LiYF4 (laser crystal, rare-earth-doped) by measurement -> heat capacity 136 J/(mol K)